Values from experiment

Nb (Im-3m, bcc, adiabatic, 300 K) was studied experimentally, and its elastic constant C11 equals 246 GPa.

As measured, In (adiabatic, 298 K) is found to have an elastic constant C11 of 45.4 GPa.

As measured, NbO2 (low-temperature phase (distorted rutile), at low temperature) is found to have an elastic constant C11 of 433 GPa.

As measured, Pb (Fm-3m, fcc) is found to have an elastic constant C11 of 46 GPa.

ZnS (F-43m, zincblende, 300 K) was studied experimentally, and its elastic constant C11 equals 104.6 GPa.

As measured, Cu (fcc) is found to have an elastic constant C11 of 176.2 GPa.

As measured, Nb (300 K) is found to have an elastic constant C11 of 247 GPa.

NiAl (Pm-3m, B2) was studied experimentally, and its elastic constant C11 equals 211.5 GPa.

As measured, H2O (P63/mmc, ice Ih, isothermal, corrected from adiabatic data, 257 K) is found to have an elastic constant C11 of 13.67 GPa.

KMnF3 (perovskite, 293 K) was studied experimentally, and its elastic constant C11 equals 115.3 GPa.

As measured, NaCl (298 K) is found to have an elastic constant C11 of 49.6 GPa.

As measured, LiH (Fm-3m, B1, 298 K) is found to have an elastic constant C11 of 67.2 GPa.

As measured, Mg1.84Fe0.16SiO4 (olivine, olivine, 92% forsterite, 298 K) is found to have an elastic constant C11 of 323.7 GPa.

As measured, KMg3AlSi3O10(OH)2 (phlogopite, natural crystal, monoclinic treated as hexagonal, 298 K) is found to have an elastic constant C11 of 179 GPa.

MgAl2O4 (spinel, 298 K) was studied experimentally, and its elastic constant C11 equals 279 GPa.

As measured, Sc is found to have an elastic constant C11 of 99.3 GPa.

Cd (298 K) was studied experimentally, and its elastic constant C11 equals 115.8 GPa.

As measured, Fe (α, adiabatic, 298 K) is found to have an elastic constant C11 of 230 GPa.

As measured, Ti is found to have an elastic constant C11 of 162.4 GPa.

As measured, CdS (hexagonal, constant electric field) is found to have an elastic constant C11 of 90.7 GPa.

In (tetragonal) was studied experimentally, and its elastic constant C11 equals 45.3 GPa.

As measured, Al2SiO5 (sillimanite) is found to have an elastic constant C11 of 287.3 GPa.

V was studied experimentally, and its elastic constant C11 equals 237 GPa.

Zn (P63/mmc, hcp, 500 K) was studied experimentally, and its elastic constant C11 equals 146.48 GPa.